[measured] KHSi2O5 (orthorhombic): melting point = 515 °C
[measured] CaB2O4 (orthorhombic): melting point = 1162 °C